{"formula": "Ba6Eu2Cu4Ga4Si38 (type-I clathrate, Eu guest to nearest cage atom, smaller E20 cage, for Eu-cage atom)", "source": "experimental", "bond length [Å]": 3.284}
{"formula": "SnS2 (hexagonal, for Sn-S)", "source": "experimental", "bond length [Å]": 2.55}
{"formula": "CuCl2(H2O)2 (Pmna, for Cu-Cl)", "source": "experimental", "bond length [Å]": 2.28}
{"formula": "(NH4)2SnBr6 (for Sn-Br)", "source": "experimental", "bond length [Å]": 2.59}
{"formula": "NbSe3 (P21/m, NbSe3 type, monoclinic, Nb I-Se(1), prism base, for Nb-Se)", "source": "experimental", "bond length [Å]": 2.647}
{"formula": "Zn5(OH)8(NO3)2(H2O)2 (C2/m, octahedral Zn(2)-OH, two bonds, for Zn-O)", "source": "experimental", "bond length [Å]": 2.16}
{"formula": "Ag2O (Pn-3m, cuprite, for Ag-O)", "source": "experimental", "bond length [Å]": 2.03}
{"formula": "MgSO4(H2O)6 (mean of six in MeO6 octahedron, for Mg-O)", "source": "experimental", "bond length [Å]": 2.061}